formula & method & superconducting temperature [K] \\
\hline
GeMo3 (Pm-3n, A15) & experiment & 1.4 \\
Pa & experiment & 0.4 \\
Sn (white tin) & experiment & 3.7 \\
Tl2Ba2Ca0.9Y0.1Cu1.88Co0.12O8 (ceramic, Tl-2212, nominal cations) & experiment & 77 \\
Ta (Im-3m, bcc) & experiment & 4.5 \\
HfV2 (Fd-3m, C15 Laves (MgCu2 type), unirradiated, approximate) & experiment & 9.4 \\
Bi0.26Tl0.74 (ordered state, order not confirmed by diffraction) & experiment & 4.2 \\
YBa2Cu3O7 (film, biaxially textured film on buffered MgO) & experiment & 91 \\
HoRh4B4 (Ccce, orthorhombic LuRh4B4 type) & experiment & 1.4 \\
Re0.92V0.08 & experiment & 6.8 \\
Ta3Ge & experiment & 8 \\
YBa2Cu3O7 (oxygen deficiency near 0) & experiment & 92 \\
Cu61Sn39 (amorphous, metallic glass) & experiment & 2 \\
Bi2Sr2Ca0.5Y0.5Cu2O8 (ceramic) & experiment & 47 \\
Nb3Sn (Pm-3n, A15, bronze-processed wire filaments, reacted 750 C/138 h) & experiment & 18 \\
PrV2Al20 (residual resistivity ratio about 19) & experiment & 0.05 \\
ErMo6Se8 (upper transition, nominal Er content 1.0 to 1.2) & experiment & 5.7 \\
La1.8Sr0.2CuO4 & experiment & 36 \\
Nb0.55Ti0.45 (Im-3m, β (bcc), approximate, about 30 mass% Ti) & experiment & 9.8 \\
Ti0.74Zr0.07Nb0.19 (cast, deformed, annealed 0.5 h at 900 C, deformed again) & experiment & 6.6 \\
LiTi2O4 (Fd-3m, spinel, approximate) & experiment & 12 \\
NbN & experiment & 16 \\
Bi4Sr3Ca3Cu4O16 & experiment & 85 \\
TlCaBa2Cu2O7 & experiment & 90 \\